In the laboratory, Cu0.71Zn0.29 (polycrystal, 70/30 brass, annealed) shows a density of 8.5 g/cm³.

According to lab measurements, Mg6Fe(CO3)(OH)13(H2O)4 (P63/mmc, brugnatellite) has a density of 2.1 g/cm³.

In the laboratory, Ca(UO2)6O4(OH)6(H2O)8 (becquerelite) shows a density of 5.1 g/cm³.

According to lab measurements, KAl3(SO4)2(OH)6 (R-3m, alunite) has a density of 2.8 g/cm³.

In the laboratory, CsCl (Pm-3m, CsCl type, X-ray density, 286 K) shows a density of 4 g/cm³.

According to lab measurements, Fe0.903S (pyrrhotite, natural crystal, initial density of shock sample) has a density of 4.6 g/cm³.

In the laboratory, AlBe(OH)SiO4 (euclase) shows a density of 3.1 g/cm³.

According to lab measurements, ZrC (Fm-3m, B1) has a density of 6.5 g/cm³.

According to lab measurements, Gd2O3 (cubic) has a density of 7.4 g/cm³.

In the laboratory, Ho3Al5O12 (Ia-3d, garnet) shows a density of 6.3 g/cm³.

According to lab measurements, Na2CaMg(PO4)2 (brianite) has a density of 3 g/cm³.

According to lab measurements, Fe (473 K) has a density of 7.7 g/cm³.

According to lab measurements, TeO3 (β) has a density of 6 g/cm³.

According to lab measurements, Cu (Fm-3m, polycrystal, fcc, electrodeposited, 99.8% pure, 293 K) has a density of 8.9 g/cm³.

According to lab measurements, Pu (delta-prime, body-centered tetragonal, calculated from unit cell, 738 K) has a density of 16 g/cm³.

In the laboratory, Mg (specific gravity at 60/60 F) shows a density of 1.7 g/cm³.

In the laboratory, VC (Fm-3m, NaCl type, theoretical density) shows a density of 5.8 g/cm³.

In the laboratory, Nb2GaC (211 MAX phase, theoretical density from lattice parameters) shows a density of 7.7 g/cm³.

According to lab measurements, VF4 (293 K) has a density of 3.1 g/cm³.

According to lab measurements, Na2SO3(H2O)7 (monoclinic) has a density of 1.6 g/cm³.

In the laboratory, Nb (298.15 K) shows a density of 8.6 g/cm³.

In the laboratory, Sr(Fe0.5Mo0.5)O3 (perovskite-type) shows a density of 5.7 g/cm³.

In the laboratory, MgAl2O4 (theoretical (fully dense)) shows a density of 3.6 g/cm³.

According to lab measurements, SrSiO3 (hexagonal Sr3Si3O9) has a density of 3.6 g/cm³.

According to lab measurements, CaMn2(BeSiO4)3 (trimerite) has a density of 3.5 g/cm³.

According to lab measurements, Fe3O4 has a density of 5.2 g/cm³.

According to lab measurements, NaAl(SO4)2(H2O)12 (Pa-3, sodium alum, X-ray density) has a density of 1.7 g/cm³.

According to lab measurements, Pb(Fe0.5Ta0.5)O3 (perovskite-type) has a density of 9.6 g/cm³.

In the laboratory, Li2In2SiS6 (monoclinic, from X-ray cell) shows a density of 3.2 g/cm³.

In the laboratory, LiNbO3 (trigonal) shows a density of 4.7 g/cm³.

According to lab measurements, Rb2Pt(CN)4Br2 (P21/c) has a density of 3.5 g/cm³.

In the laboratory, Na(UO2)BO3 (Pbcm, orthorhombic) shows a density of 5.5 g/cm³.